{"formula": "UPd2Al3 (P6/mmm)", "source": "experimental", "Néel temperature [K]": 14.5}
{"formula": "CrSBr (4-layer exfoliated flake)", "source": "experimental", "Néel temperature [K]": 139}